Experimental results

Experiments find that Mg5(BO3)O(OH)5(H2O)2 (C2/m, wightmanite, measured specific gravity) has a density of 2.59 g/cm³. Experiments find that Ca2Si3O7(OH)2(H2O) (gyrolite, natural mineral, Mogy Guassu, minor Al and alkalis) has a density of 2.409 g/cm³. Experiment gives Al2SiO5 (sillimanite, specific gravity, rounded) a density of 3.2 g/cm³. Experiment gives Sn (cast, 293 K) a density of 7.2 g/cm³.